SrO (Fm-3m, NaCl type, adiabatic, 298 K) by measurement -> elastic constant C12 45 GPa
HgTe (290 K) by measurement -> elastic constant C12 38.1 GPa